Experimental results

## S (alpha (rhombic))
Measured results
density: 2.07 g/cm³

## NiAs (nickeline)
Measured results
density: 7.78 g/cm³

## TiO2 (P42/mnm, rutile, specific gravity of mineral)
Measured results
density: 4.24 g/cm³

## La (P63/mmc, α, double c.p.h., 293 K)
Measured results
density: 6.18 g/cm³